Experimental results

composition, source, density [kg/m³]
"Si (listed as n-Si, 300 K)", measured, 2328
Ca4Al2O6Cl2(H2O)6 (AFm), measured, 2080
"Al (99.99% pure, 293 K)", measured, 2700
"CdS (wurtzite, 298 K)", measured, 4820
Ca3Al2(SiO4)3 (grossular), measured, 3594
"ZrO2 (P21/c, monoclinic, 298 K)", measured, 5750
Cr (293 K), measured, 7139
"Cd(OH)2 (trigonal, 288 K)", measured, 4790
NiI2 (298 K), measured, 5834
Mg (hcp), measured, 1741
"H2O (ice, solid near melting temperature)", measured, 917
"B4C (ceramic, hot pressed)", measured, 2450
"Sn (β (white tin), tetragonal)", measured, 7285
K (300 K), measured, 863
Ge (100 K), measured, 5358
"Zr0.87Ce0.13O2 (P42/nmc, ceramic, tetragonal, X-ray density, 298 K)", measured, 6214.8
Al2O3 (listed as alumina), measured, 3975
"Nd9.33(SiO4)6O2 (P63/m, 293 K)", measured, 5700
Ni (800 K), measured, 8690
Si (Czochralski-grown), measured, 2329
Al2O3 (sapphire), measured, 3986
"Si3N4 (P63/m, β)", measured, 3170
"H2 (solid, solid just below freezing point)", measured, 89
"Sn (α-Sn, 274 K)", measured, 5765
"Mg1.8Fe0.2SiO4 (Fd-3m, ringwoodite, anhydrous, Fe fraction approximately 0.10, 300 K)", measured, 3700
"C (amorphous, film, a-C, dc magnetron sputtered at 300 W)", measured, 1730
NdAlO3 (R-3c), measured, 7030
Mg (298 K), measured, 1745
Ca2Al2O5(H2O)8 (AFm), measured, 1950
"Mg (P63/mmc, hcp)", measured, 1741
LiCoO2 (298 K), measured, 5010
Fe3Al2(SiO4)3 (almandine), measured, 4318